Reported measurements

composition	electron mass (experimental) [m_e]
PbTe (Fm-3m, rock-salt, density-of-states, 300 K)	0.05
GaSb (F-43m, zincblende, 298 K)	0.04
HgTe (1.2e+16 carriers per cm³, low temperature, 1.1-4.2 K)	0.027
ZnO (P63mc, wurtzite, polaron mass)	0.29
ZnAs2 (monoclinic)	0.35
InAs (5e+18 carriers per cm³, n-type, heavily doped, at Fermi level)	0.053
Pb0.90Sn0.10S (4.5e+19 carriers per cm³, density-of-states, n-type, 1% Sb-doped, 298 K)	0.48
Si (density-of-states, all 6 valleys included)	1.08